Experimental results

Task: give the experimental result for KAlSi3O8 (orthoclase, 293 to 673 K).
Answer: volume thermal expansion coefficient 15 10⁻⁶/K